Reported measurements

[experimental] ZnFe2O4 (at 671 nm): refractive index = 2.36
[experimental] KH2PO4 (at 1500 nm, absolute index, along c, 298 K): refractive index = 1.4558
[experimental] Mg5(CO3)4(OH)2(H2O)4 (at 589 nm, hydromagnesite, middle principal value, 298 K): refractive index = 1.53
[experimental] Na3AlF6 (film, at 550 nm): refractive index = 1.35
[experimental] Li2SO4(H2O) (at 589 nm, monoclinic, least principal value): refractive index = 1.459
[experimental] CaSiO3 (P-1, at 589 nm, α, least principal value): refractive index = 1.6177
[experimental] (NH4)2HPO4 (at 589 nm, monoclinic, anisotropic crystal): refractive index = 1.53
[experimental] MgCl2(H2O)6 (at 589 nm, bischofite, least principal value): refractive index = 1.495